compound & method & refractive index \\
\hline
SrCO3 (at 589 nm, strontianite, aragonite type, low end of mineral range, Ca- and Ba-poor, middle principal value) & experiment & 1.664 \\
SiO2 (α-quartz, electronic long-wavelength limit, extrapolated from dispersion, in the basal plane) & experiment & 1.5352 \\